Laboratory data

Q: What density has been measured for Mn (γ (fcc), 293 K)?
A: 7.18 g/cm³.

Task: give the experimental result for Ag (given as specific gravity).
Answer: density 10.45 g/cm³